Experimental results

Task: give the experimental result for BaTiO3 (tetragonal, effective, [111]-poled multidomain, 80 um domains, along [111], 298 K).
Answer: piezoelectric coefficient d31 -85.3 pC/N

Task: give the experimental result for (Pb0.85Nd0.10)(Ti0.99Mn0.01)O3 (ceramic, perovskite, poled ceramic, 298 K).
Answer: piezoelectric coefficient d31 -5.42 pC/N

Task: give the experimental result for Li2B4O7 (298 K).
Answer: piezoelectric coefficient d31 -2.63 pC/N

Q: What piezoelectric coefficient d31 has been measured for PbZn0.3067Nb0.6133Ti0.08O3?
A: -1455 pC/N.

Q: What piezoelectric coefficient d31 has been measured for BaTiO3 (single domain, converse effect from lattice strain)?
A: -82 pC/N.

Q: What piezoelectric coefficient d31 has been measured for PbTi0.4606Zr0.5194Cd0.01W0.01O3 (ceramic, poled)?
A: -74 pC/N.

Q: What piezoelectric coefficient d31 has been measured for BaTiO3 (ceramic, perovskite, poled ceramic, sample I, 298 K)?
A: -79 pC/N.

Q: What piezoelectric coefficient d31 has been measured for BaTiO3 (P4mm, tetragonal, [111]-poled engineered domains, 6.5 um domain size, along [111])?
A: -180.1 pC/N.

Task: give the experimental result for Ba2NaNb5O15 (296 K).
Answer: piezoelectric coefficient d31 -7 pC/N

Task: give the experimental result for Pb(Mg0.3333Nb0.6667)0.375Zr0.255Ti0.37O3 (ceramic, poled ceramic).
Answer: piezoelectric coefficient d31 -198 pC/N

Task: give the experimental result for Pb(Mg0.3333Nb0.6667)0.70Ti0.30O3 ([001]-poled, multidomain, effective 4mm symmetry, 298 K).
Answer: piezoelectric coefficient d31 -921 pC/N

Task: give the experimental result for LiNbO3.
Answer: piezoelectric coefficient d31 -0.83 pC/N